Task: give the experimental result for CsNO3 (P31m, trigonal).
Answer: density 3.685 g/cm³

Q: What density has been measured for CBr4?
A: 3.42 g/cm³.